Experimental results

formula, source, transverse speed of sound [km/s]
"SiO2 (P42/mnm, polycrystal, stishovite, 298 K)", measured, 7.12
"Mg2SiO4 (forsterite, displacement along [100], along [001])", measured, 5.029
"InSb (F-43m, zincblende, parallel transverse mode, along [110])", measured, 2.29
"Co2SiO4 (isotropic average from elastic moduli, 500 K)", measured, 3.594
"Na0.42Ca0.58Al1.58Si2.42O8 (plagioclase, displacement along [010], along [001])", measured, 2.83
"Al1.28Cr0.72O3 (R-3c, polycrystal, α-corundum structure)", measured, 5.78
LiNbO3, measured, 3.57
"TlInSe2 (tetragonal, along [100], 293 K)", measured, 1.35
"SrTiO3 (perovskite, isotropic aggregate)", measured, 4.77
"KCl (Fm-3m, sylvite)", measured, 2.18
"TlBr (polarized along [1-10], along [110], 293 K)", measured, 1.23
"SrTiO3 (Pm-3m, perovskite, cubic, Hill average of single-crystal constants, 298 K)", measured, 4.778
"(Fe0.63Mg0.29Ca0.08)3Al2Si3O12 (Ia-3d, garnet, displacement along [001], along [110])", measured, 4.82
"CoF2 (P42/mnm, rutile, isotropic Hill average from single-crystal elastic constants, 298 K)", measured, 2.922
"Ni2GeO4 (Fd-3m, polycrystal, spinel)", measured, 3.93
Mg0.9Fe0.1SiO3 (bronzite), measured, 4.59
"MgO (Fm-3m, polycrystal, rock salt)", measured, 6.05
"Al2O3 (polycrystal, 194.65 K)", measured, 6.4025
"CaCO3 (R-3c, calcite, Hill average from measured single-crystal stiffnesses, 298 K)", measured, 3.45
"NaBrO3 (along [111], 298 K)", measured, 2.32
"MnO (Fm-3m, rock salt, Hill average of single-crystal constants, 296 K)", measured, 3.573
"NaF (Fm-3m, polycrystal, NaCl structure, derived from elastic constants and density, VRH average)", measured, 3.323
"SiO2 (quartz, fastest shear wave, along [100])", measured, 5.06
"CdS (hexagonal, along c, 293 K)", measured, 1.75
CdSe (300 K), measured, 1.54
"Ti (polycrystal, 293 K)", measured, 3.11
"Mg2SiO4 (β-phase, isotropic average from elastic moduli, 298 K)", measured, 5.73
"Al2O3 (ceramic, hot pressed, 96% purity, density 3.745 g/cm3, not fully dense)", measured, 5.93
"Cu (polycrystal, 293 K)", measured, 2.26
NaCl (halite), measured, 2.65
"MgO (zero-pressure intercept of fit to high-pressure data, 298 K)", measured, 6.05
Ag (approximate), measured, 1.6